Laboratory data

Li0.5Al2.5S4 (Fd-3m, spinel) by measurement -> unit cell a = 9.996 Å
Ba8Ga16Si30 (Pm-3n, type-I clathrate, 298 K) by measurement -> unit cell a = 10.527 Å